As measured, Na9La(Ge2Se6)2 (monoclinic, 173 K) is found to have a unit cell of a = 7.97 Å, b = 12.34 Å, c = 7.11 Å.
As measured, Fe(ClO4)2(H2O)6 (H4_11 type) is found to have a unit cell of a = 15.61 Å, c = 5.25 Å.
TmCrO3 (orthorhombically distorted perovskite) was studied experimentally, and its unit cell equals a = 5.21 Å, b = 5.5 Å, c = 7.5 Å.
CuAl2O4 (Fd-3m, spinel, quenched from 1173 K) was studied experimentally, and its unit cell equals a = 8.08 Å.